Reported measurements

NH2SO3H (298 K) | measured | formation enthalpy -675 kJ/mol